Values from experiment

Q: What density has been measured for Rb2CrO4 (rhombic)?
A: 3.5 g/cm³.

Task: give the experimental result for ZnI2 (hexagonal, 298 K).
Answer: density 4.7 g/cm³

Q: What density has been measured for Yb (β, β phase)?
A: 6.5 g/cm³.

Task: give the experimental result for CaTiZr3O9 (calzirtite).
Answer: density 5 g/cm³

Q: What density has been measured for Cr2U2O9 (Pbcn, calculated from X-ray cell)?
A: 8.4 g/cm³.

Task: give the experimental result for Li2Si2O5.
Answer: density 2.5 g/cm³

Task: give the experimental result for Pt (fcc, given as specific gravity).
Answer: density 21 g/cm³

Q: What density has been measured for CsCl?
A: 4 g/cm³.

Task: give the experimental result for Y3Al5O12 (Ia-3d, ceramic, garnet, Nd-doped, transparent ceramic).
Answer: density 4.5 g/cm³

Q: What density has been measured for LiAlSi2O6 (spodumene (monoclinic))?
A: 3.2 g/cm³.

Q: What density has been measured for BaCe(CO3)2F (huanghoite, natural mineral, mixed rare earths)?
A: 4.6 g/cm³.

Q: What density has been measured for TiO2 (Pbca, brookite, specific gravity of mineral)?
A: 4.1 g/cm³.

Task: give the experimental result for CaAl2Si2O8 (P-1, anorthite, specific gravity).
Answer: density 2.8 g/cm³

Task: give the experimental result for Cu0.706Zn0.294 (polycrystal, nominal 70Cu-30Zn brass, taken as weight percent, approximate, 298 K).
Answer: density 8.5 g/cm³

Task: give the experimental result for Ge (intrinsic, 300 K).
Answer: density 5.3 g/cm³

Task: give the experimental result for Cu2SnS3 (ZnS type).
Answer: density 4.7 g/cm³

Task: give the experimental result for SiO2 (amorphous, film, grown in steam).
Answer: density 2.3 g/cm³

Task: give the experimental result for LiYF4.
Answer: density 4 g/cm³

Task: give the experimental result for Si3N4 (ceramic, sintered substrate with a few % sintering aid).
Answer: density 3.2 g/cm³

Q: What density has been measured for Ca3Fe4(AsO4)4(OH)6(H2O)3 (mazapilite, natural mineral)?
A: 3.6 g/cm³.

Task: give the experimental result for Li2CO3 (monoclinic, 298 K).
Answer: density 2.1 g/cm³

Q: What density has been measured for MgSiO3 (enstatite, specific gravity, 298 K)?
A: 3.2 g/cm³.

Q: What density has been measured for SiO2 (amorphous, fused silica, high purity, unirradiated)?
A: 2.2 g/cm³.

Task: give the experimental result for ThSi (USi type).
Answer: density 9 g/cm³